Laboratory data

## Fe0.704Cr0.202Ni0.094 (fcc, along [110])
Experimental results
longitudinal speed of sound: 6.1 km/s

## Al
Experimental results
longitudinal speed of sound: 6.4 km/s

## FeCO3 (siderite, isotropic polycrystalline average)
Experimental results
longitudinal speed of sound: 7 km/s

## RbCdF3 (Pm-3m, cubic perovskite, Hill average of single-crystal elastic constants, 298 K)
Experimental results
longitudinal speed of sound: 4.4 km/s